Experimental results

Measurements on Ni75Si8B17 (amorphous) yield a Vickers hardness of 8.408 GPa.